Experimental results

formula & method & piezoelectric coefficient d15 [pC/N] \\
\hline
Ba(NO2)2(H2O) (hexagonal) & experiment & -1.03 \\
BaTiO3 (ceramic, poled, 298 K) & experiment & 260 \\
ZnO (wurtzite) & experiment & -11.34 \\
Pb0.965La0.025Ti0.965Mn0.01O2.9525 (ceramic, tetragonal perovskite, poled ceramic, 298 K) & experiment & 53 \\
BaTiO3 (ceramic, tetragonal, 298 K) & experiment & 270 \\
BaTiO3 (ceramic, 298 K) & experiment & 260 \\
PbTi0.48Zr0.52O3 (ceramic) & experiment & 494 \\
Ba2TiSi2O8 (fresnoite) & experiment & 17.5 \\
CdS (hexagonal 6mm, 298 K) & experiment & -13.98 \\
LiNbO3 (trigonal) & experiment & 68 \\
BaTiO3 (ceramic, poled, 298 K) & experiment & 242 \\
SbSI (ceramic, hot-pressed) & experiment & -60 \\